Reported measurements

formula, source, transition pressure [GPa]
"La (hR8 (trigonally distorted fcc), to cF4 (fcc), re-entrant)", measured, 60
"SnI4 (amorphous, recrystallization to non-molecular fcc phase III)", measured, 61
"Ca(OH)2 (portlandite, to amorphous, approximate)", measured, 12
"Pu0.92Am0.08 (Fm-3m, polycrystal, δ (fcc), onset on loading, to face-centred orthorhombic γ' (Fddd))", measured, 0.7